[lab-measured] H0.5Co1.25(H2O)1.5BP2O8(H2O) (hexagonal): unit cell = a = 9.5 Å, c = 15.62 Å
[lab-measured] ZnPd (P4/mmm, L1_0 (AuCu type), composition approximate): unit cell = a = 4.09 Å, c = 3.34 Å
[lab-measured] Sm (rhombohedral): unit cell = a = 3.63 Å, c = 26.18 Å
[lab-measured] AuNa2 (tI12): unit cell = a = 7.41 Å
[lab-measured] Ba2ZnS3 (orthorhombic): unit cell = c = 4.21 Å
[lab-measured] AlB2 (P6/mmm): unit cell = a = 3 Å, c = 3.25 Å
[lab-measured] Na6Mo5P2O23(H2O)14: unit cell = a = 15.83 Å, b = 19.88 Å, c = 10.68 Å
[lab-measured] Mn2O3 (Ia-3, bixbyite): unit cell = a = 9.4 Å
[lab-measured] AlN (P63mc, ceramic, wurtzite, sintered at 5 GPa, 1700 C, 125 min; residual compressive stress about 2.0 GPa): unit cell = a = 3.11 Å, c = 4.97 Å
[lab-measured] V2C (α, orthorhombic): unit cell = a = 4.57 Å
[lab-measured] Ca3Li0.275Nb1.775Ga2.95O12 (Ia-3d, garnet, composition is that of the melt): unit cell = a = 12.54 Å
[lab-measured] CsGd2Fe4As4O2 (I4/mmm, 12442 type): unit cell = a = 3.91 Å, c = 32.05 Å
[lab-measured] WAl5 (δ, hexagonal MoAl5-type): unit cell = a = 4.9 Å
[lab-measured] MoC0.5 (β, hexagonal): unit cell = a = 3.01 Å, c = 4.73 Å
[lab-measured] PbSb2O4 (tetragonal, Sb2O3-rich limit of homogeneity range): unit cell = a = 8.14 Å, c = 6.04 Å
[lab-measured] Li (Fm-3m, fcc, 79 K): unit cell = a = 4.38 Å
[lab-measured] Pr2SiS5 (monoclinic): unit cell = a = 7.78 Å, b = 7.51 Å, c = 12.49 Å
[lab-measured] Pr0.5Sr0.5Mn0.95Fe0.05O3 (powder, orthorhombic perovskite, 298 K): unit cell = a = 5.39 Å, b = 5.43 Å, c = 7.73 Å
[lab-measured] Pd2MnSb (Fm-3m, Cu2MnAl type): unit cell = a = 6.38 Å
[lab-measured] CrO1.8F0.2 (P42/mnm, rutile): unit cell = a = 4.45 Å, c = 2.93 Å
[lab-measured] BaBiO3 (Fm-3m, powder, cubic double perovskite, labelled BaBiO3-x, no oxygen deficiency found, 1025 K): unit cell = a = 8.79 Å
[lab-measured] Se (gray (hexagonal lattice)): unit cell = a = 4.37 Å, c = 4.95 Å
[lab-measured] Cr23C6: unit cell = a = 10.6 Å
[lab-measured] NiFe2O4 (Fd-3m, powder, spinel): unit cell = a = 8.34 Å